By experiment, one obtains for LiF (Fm-3m, NaCl structure) a bulk modulus of 67 GPa.